formula	standard entropy (measured) [J/(mol K)]
Zr (α, 298 K)	39
Ag2CrO4 (orthorhombic, 298 K)	218
CaSeO4(H2O)2 (derived from formation enthalpy and solubility Gibbs energy, 298 K)	199
ThRh3 (cubic, 298 K)	121